Experimental results

When Ba7Al13 (P-3m1, trigonal, listed as BaAl2, stoichiometry later revised to Ba7Al13) is measured, the melting point is 914 °C. When Ca3Ti2O7 (incongruent) is measured, the melting point is 1725 °C.